Values from experiment

| formula | unit cell, measured |
|---|---|
| K5Pb5PCr5O24F2 (P63/m, powder, apatite, nominal composition) | a = 10.3 Å, c = 7.57 Å |